Laboratory data

composition	magnetic order (measured)
UCo2Ge2 (I4/mmm, ThCr2Si2 type, low-temperature modification)	antiferromagnetic
BaCa4(CoN2)2	antiferromagnetic
CoF2 (rutile)	antiferromagnetic
DyOOH	antiferromagnetic
DyRhSi (Pnma, TiNiSi type)	ferromagnetic
NdS (Fm-3m, cubic)	antiferromagnetic
UMn2Ge2	ferromagnetic
LiMnFeF6 (β)	ferrimagnetic